- GaS (P63/mmc, β, A1g mode, 298 K): highest zone-centre phonon (lab-measured) 360.7 cm⁻¹
- SrF2 (Fm-3m, fluorite, 300 K): highest zone-centre phonon (lab-measured) 383 cm⁻¹
- NaHF2 (A2u, HF2 asymmetric stretch, broad band): highest zone-centre phonon (lab-measured) 1500 cm⁻¹
- TiS3 (Ag diatomic S-S stretch): highest zone-centre phonon (lab-measured) 559 cm⁻¹